## Be3Al2Si6O18 (beryl, slowly varying field, in the basal plane)
Experimental results
static permittivity: 7.58

## Ta2O5 (film, photo-CVD at 250-400 C, as-deposited)
Experimental results
static permittivity: 24

## BaTiO3 (ceramic, undoped, sintered at 1400 C)
Experimental results
static permittivity: 3173

## Ba(Nd0.5Ta0.5)O3 (ceramic, at 7.3 GHz)
Experimental results
static permittivity: 36

## NH4H2PO4 (along b, 298 K)
Experimental results
static permittivity: 56

## Ca3SnSi2O9 (ceramic, cuspidine, microwave frequency)
Experimental results
static permittivity: 8.4

## Al2O3 (ceramic, at 2460 MHz, 99.5% alumina, density 3.82 g/cm3, 866 K)
Experimental results
static permittivity: 9.82

## Zr0.8Sn0.2TiO4 (Pbcn, ceramic, α-PbO2 type, microwave, with 1 wt% ZnO and 0.8 wt% WO3 added, sintered at 1330 C)
Experimental results
static permittivity: 38.3

## SnO2 (film, RF sputtered, 14% loss at 1 kHz)
Experimental results
static permittivity: 20

## Ba0.7Sr0.3TiO3 (ceramic, bulk ceramic, approximate)
Experimental results
static permittivity: 2500

## TiO2 (ceramic, at 6 GHz, ±5%)
Experimental results
static permittivity: 96

## Pb(Zn0.3333Nb0.6667)0.92Ti0.08O3 (perovskite, along [001])
Experimental results
static permittivity: 4200